[experimental] Fe0.703Ni0.297 (polycrystal, for Ni, 1258 to 1578 K): activation energy of diffusion = 291.9 kJ/mol
[experimental] Ce (polycrystal, δ, for Gd, 1003 to 1048 K): activation energy of diffusion = 100.5 kJ/mol